Experiment gives Fe (Fm-3m, γ, for N) an activation energy of diffusion of 1.503 eV.
Experiment gives Fe (α, bcc, for Fe) an activation energy of diffusion of 2.88 eV.
Experiment gives Be (polycrystal, cast Be, for Ni, 1173 to 1473 K) an activation energy of diffusion of 2.5151 eV.
Experiment gives Cu (for Cu) an activation energy of diffusion of 2.05 eV.
Experiments find that BeO (ceramic, in vacuum, for Be, 1373 to 2073 K) has an activation energy of diffusion of 2.73 eV.
Experiments find that Fe (Fm-3m, γ, for C) has an activation energy of diffusion of 1.3595 eV.
Experiment gives ZnO (in zinc vapor, for Zn, 1073 to 1463 K) an activation energy of diffusion of 3.3 eV.
Experiments find that Tl (Im-3m, bcc, for Tl) has an activation energy of diffusion of 0.87 eV.
Experiment gives Fe (Fm-3m, γ, for C) an activation energy of diffusion of 1.3616 eV.
Experiment gives Ge (amorphous, film, structurally relaxed, sputtered, for Ge) an activation energy of diffusion of 2.11 eV.
Experiments find that CdS (slow component, for Zn, 993 to 1273 K) has an activation energy of diffusion of 0.86 eV.
Experiment gives Si (p-type; n-type practically the same, for W, 1223 to 1523 K) an activation energy of diffusion of 2.12 eV.